Laboratory data

- V: transverse speed of sound (lab-measured) 2.8 km/s
- W (quasi-isotropic, 298 K): transverse speed of sound (lab-measured) 2.9 km/s
- Cu (isotropic medium value, 298 K): transverse speed of sound (lab-measured) 2.3 km/s
- Pb0.47Sn0.53Te (Fm-3m, NaCl type, polarised along [001], along [110], 298 K): transverse speed of sound (lab-measured) 1.4 km/s
- KCl (along [100], 298 K): transverse speed of sound (lab-measured) 1.8 km/s
- CaO (298 K): transverse speed of sound (lab-measured) 4.9 km/s
- LiNbO3 (trigonal, Hill average of single-crystal constants, adiabatic, 298 K): transverse speed of sound (lab-measured) 3.8 km/s
- ZnO (along [100]): transverse speed of sound (lab-measured) 2.9 km/s
- KAlSi3O8 (orthoclase, 298 K): transverse speed of sound (lab-measured) 3.1 km/s
- CdSe (piezoelectrically active shear mode, 300 K): transverse speed of sound (lab-measured) 1.5 km/s
- InP (F-43m, zincblende, TA1 mode, (c11-c12)/2; derived from measured stiffnesses and density, along [110], 300 K): transverse speed of sound (lab-measured) 2.2 km/s
- MgSiO3 (orthopyroxene, 298 K): transverse speed of sound (lab-measured) 4.9 km/s
- BaSO4 (barite): transverse speed of sound (lab-measured) 2.3 km/s
- Mo (Im-3m, bcc, at 2.25 MHz): transverse speed of sound (lab-measured) 3.4 km/s
- SrF2 (Hill average of single-crystal elastic constants, 260 K): transverse speed of sound (lab-measured) 2.9 km/s
- Y3Fe5O12 (garnet, polarised along [1-10], along [110], 298 K): transverse speed of sound (lab-measured) 3.9 km/s
- Nd (293 K): transverse speed of sound (lab-measured) 1.5 km/s
- Sr(NO3)2 (cubic, along [100], 298 K): transverse speed of sound (lab-measured) 2.2 km/s
- Ag (cubic, 0 K): transverse speed of sound (lab-measured) 1.7 km/s
- BaSO4 (Pnma, barite): transverse speed of sound (lab-measured) 2.3 km/s
- ZnS (along [100], 300 K): transverse speed of sound (lab-measured) 3.3 km/s
- MgAl2O4 (Fd-3m, spinel, natural spinel disordered by heat treatment, isotropic average from single-crystal elastic constants, 298 K): transverse speed of sound (lab-measured) 5.5 km/s
- SiO2 (quartz, fast transverse mode T1, along 45 deg to x and y axes, 298 K): transverse speed of sound (lab-measured) 4.7 km/s
- Li (polarised along [1-10], along [110], 298 K): transverse speed of sound (lab-measured) 1.4 km/s